Experimental results

compound	Debye temperature (measured) [K]
Pd (Fm-3m, fcc, calorimetric, 293 K)	290